Laboratory data

compound & method & activation energy of diffusion [eV] \\
\hline
V (bcc, dilute solution, for O) & experiment & 1.3 \\